[experimental] Ge (from specific heat between half and 1.5 times theta, calorimetric): Debye temperature = 380 K
[experimental] La0.15Y0.85: Debye temperature = 245 K
[experimental] LaB6 (calorimetric): Debye temperature = 438 K
[experimental] NaBr (Fm-3m, NaCl type, calorimetric): Debye temperature = 240 K
[experimental] Cu (fcc): Debye temperature = 344 K
[experimental] Si (referred to 0 K): Debye temperature = 648 K
[experimental] Ca: Debye temperature = 219 K
[experimental] Pb (limit T to 0 K, elastic): Debye temperature = 105 K
[experimental] Fe (Im-3m, α, from room-temperature sound velocities, elastic): Debye temperature = 473 K
[experimental] NbC0.845 (partially ordered; acoustic modes only, half the atoms counted, calorimetric): Debye temperature = 311 K
[experimental] Ge (at T about half the Debye temperature, calorimetric): Debye temperature = 370 K
[experimental] MgO (Fm-3m, periclase): Debye temperature = 942 K